compound	density (lab-measured) [g/cm³]
CaMoO4 (I41/a, powellite)	4.3